- Sr2FeMoO6 (double perovskite): saturation moment per atom (experimental) 0.36 μB
- Y3Cr0.25Fe4.75O12 (garnet): saturation moment per atom (experimental) 0.2737 μB
- Co2MnAl (Fm-3m, L2_1 Heusler): saturation moment per atom (experimental) 1.01 μB
- MgFe2O4 (spinel, extrapolated to 0 K, 0 K): saturation moment per atom (experimental) 0.157 μB
- CuFe2O4 (spinel, depends on heat treatment): saturation moment per atom (experimental) 0.186 μB
- ErFe4B (in 2 T, 4.2 K): saturation moment per atom (experimental) 0.35 μB
- Nd1.8Y1.2Fe5O12 (garnet, at 77 K, rises 0.46% per tesla, 77 K): saturation moment per atom (experimental) 0.337 μB
- Sr2FeMoO6 (I4/m, tetragonal double perovskite, 11.69% Fe/Mo antisite defects, 100 K): saturation moment per atom (experimental) 0.325 μB
- Ho3Fe5O12 (Ia-3d, garnet, absolute saturation moment): saturation moment per atom (experimental) 0.688 μB
- Fe2CoGa (Fm-3m, L2_1): saturation moment per atom (experimental) 1.27 μB
- Zr0.92Ti0.08Zn2: saturation moment per atom (experimental) 0.0777 μB
- Y3Fe5O12: saturation moment per atom (experimental) 0.248 μB
- Fe (α, bcc): saturation moment per atom (experimental) 2.2 μB
- Fe0.97N0.03 (α): saturation moment per atom (experimental) 2.13 μB
- Nd3Fe24.5Cr4.5H5.0 (C2/m, powder, 4.2 K): saturation moment per atom (experimental) 1.02 μB
- Co2MnSi (bulk): saturation moment per atom (experimental) 1.24 μB
- Fe (α, approximate value): saturation moment per atom (experimental) 2.2 μB
- Fe0.917Si0.083 (extrapolated to 0 K): saturation moment per atom (experimental) 2 μB
- CuCr2Te3I (spinel): saturation moment per atom (experimental) 0.586 μB
- Mn2RuGa (F-43m, film, C1b, cubic film): saturation moment per atom (experimental) 0.1 μB
- Ni45Fe5Mn25Ga25 (austenite, at 9 T, nominal composition, 10 K): saturation moment per atom (experimental) 0.963 μB
- BiMnO3 (bulk, low temperature, per perovskite unit cell): saturation moment per atom (experimental) 0.72 μB
- Mn1.5FeTi0.5O4: saturation moment per atom (experimental) 0.243 μB
- Y3Fe5O12 (garnet, 0 K): saturation moment per atom (experimental) 0.248 μB